## Al2O3
Measured results
melting point: 2080 °C

## V4Al23 (incongruent)
Measured results
melting point: 736 °C